formula, source, hole mobility [cm²/(V s)]
"CuInSe2 (1.4e+16 carriers per cm³, p-type, Cu:In:Se = 23.7:25.2:51)", measured, 30
"Bi2Te3 (polycrystal, 5.5e+19 carriers per cm³, p-type, 47.2 wt% Te, 293 K)", measured, 60
"FeSi2 (Cmce, film, 7.8e+18 carriers per cm³, β, Hall, 300 K)", measured, 2.3
"InSb (largest measured, nearly pure, 300 K)", measured, 750
"YBa2Cu3O7 (film, epitaxial film, Hall, 300 K)", measured, 1
"InAs0.23Sb0.77 (film, 3.6e+16 carriers per cm³, p-type, on InSb buffer, Hall, 77 K)", measured, 923
"InSb (F-43m, 1e+17 carriers per cm³, zincblende, approximate, doping about 1e17 cm-3, 77 K)", measured, 3000
"GaAs (doping 1e16 cm-3, drift, 300 K)", measured, 310
HfO2 (1273 K), measured, 0.0003
"LaSe2 (film, 7.3e+18 carriers per cm³, p-type, selenized at 700 C, on sapphire, Hall)", measured, 0.337
"GaAs (1.8e+19 carriers per cm³, p-type, Be-implanted layer, annealed 950 C 10 s, Hall)", measured, 81
SnSe, measured, 90